Measured properties

BaTiO3 (undoped, 298 K) | measured | band gap 3.0 eV
MgO (Fm-3m, rock salt) | measured | band gap 7.7 eV
Si (rounded value) | measured | band gap 1.2 eV
AlAs (indirect, X valley, recommended value) | measured | band gap 2.16 eV
CdSnAs2 (chalcopyrite) | measured | band gap 0.26 eV
HfSe2 (indirect, bulk) | measured | band gap 1.13 eV
PbTe (halite, 298 K) | measured | band gap 0.31 eV
LiBr | measured | band gap 7.95 eV
Cs4CuSb2Cl12 (layered (111)-oriented vacancy-ordered quadruple perovskite, direct) | measured | band gap 1.0 eV
BN (P63/mmc, hexagonal (h-BN), indirect, 11B-enriched, photoluminescence, 8 K) | measured | band gap 5.96 eV
Si (300 K) | measured | band gap 1.11 eV
CdSe (conduction-band minimum at Gamma, 298 K) | measured | band gap 1.75 eV
LiNbO3 (ultraviolet reflectivity) | measured | band gap 4.19 eV
CdSe | measured | band gap 1.71 eV
Hf3N4 (cubic (c-Hf3N4)) | measured | band gap 1.8 eV
Hg0.8Cd0.2Te (direct, 77 K) | measured | band gap 0.1 eV
SiC (3C, bulk) | measured | band gap 2.2 eV
CdS (F-43m, zincblende, direct, 0 K) | measured | band gap 2.56 eV
Cs3Sb (film, cubic, p-type, slight Sb excess, 298 K) | measured | band gap 1.6 eV
GeSe2 (crystalline) | measured | band gap 2.5 eV
Si (optical, 77 K) | measured | band gap 1.16 eV
CdS (film, approximate, window layer) | measured | band gap 2.4 eV
CdTe (direct, 298 K) | measured | band gap 1.49 eV
GaAs (500 K) | measured | band gap 1.33 eV
GaP (indirect, 0 K) | measured | band gap 2.34 eV
ZnFe2O4 | measured | band gap 1.88 eV
BaCuSeF (P4/nmm, bulk, K-doped, 298 K) | measured | band gap 3.0 eV
I2 (orthorhombic, approximate value) | measured | band gap 1.3 eV
Na6Pb3(PS4)4 (α (trigonal), approximate) | measured | band gap 2.7 eV
LiNbO3 (film, sputtered film on Si) | measured | band gap 4.2 eV
Ge0.8Si0.2 | measured | band gap 0.86 eV
AlSb (extrapolated to 0 K, 0 K) | measured | band gap 1.6 eV